Laboratory data

| formula | unit cell, experimental |
|---|---|
| SmNiGa (TiNiSi type) | a = 6.958 Å, b = 4.335 Å, c = 7.384 Å |
| MoSi2 (I4/mmm, C11b) | a = 3.2 Å, c = 7.86 Å |
| LaCo5H3.4 (β) | a = 8.973 Å, b = 5.413 Å, c = 4.088 Å |
| NaCl (fcc) | a = 5.628 Å |
| Ag2S (argentite) | a = 4.91 Å |
| MnCO3 (R-3c, rhodochrosite, natural crystal, about 91 mol% MnCO3 with Fe, Mg, Ca) | a = 4.769 Å, c = 15.654 Å |
| AlNb11O29 (monoclinic) | a = 15.57 Å, b = 3.813 Å, c = 20.55 Å |
| MgBPO4(OH)2 (trigonal) | a = 7.461 Å, c = 12.633 Å |
| Bi2Sr2CaCu2O8 (not annealed) | a = 5.413 Å, b = 5.411 Å, c = 30.91 Å |
| MoOCl4(HCl) | a = 6.635 Å, b = 9.148 Å, c = 23.849 Å |
| Bi2Se2Te | a = 4.218 Å, c = 29.24 Å |
| CuTbPbSe3 (orthorhombic) | a = 10.603 Å, b = 4.068 Å, c = 13.414 Å |